Measured properties

As measured, V2O5 (approximate) is found to have a melting point of 670 °C.

As measured, GdCl3 is found to have a melting point of 628 °C.

As measured, Fe3Si (Fm-3m, D0_3) is found to have a melting point of 1270 °C.

As measured, Ag2Te is found to have a melting point of 960 °C.

H3PO3 was studied experimentally, and its melting point equals 72.6 °C.

As measured, SnF2 is found to have a melting point of 215 °C.

K3Mn2Cl7 (incongruent) was studied experimentally, and its melting point equals 437 °C.

As measured, Y (bcc) is found to have a melting point of 1522 °C.

CoAl2O4 was studied experimentally, and its melting point equals 1955 °C.

Ca12Al14O32F2 (congruent) was studied experimentally, and its melting point equals 1577 °C.

As measured, TeBr4 (monoclinic) is found to have a melting point of 388 °C.

As measured, Pt5Sb (cubic, incongruent, peritectic) is found to have a melting point of 748 °C.